Experimental results

SiO2 (amorphous, Type IV, dry synthetic, 273 to 573 K) was studied experimentally, and its linear thermal expansion coefficient equals 0.55 10⁻⁶/K.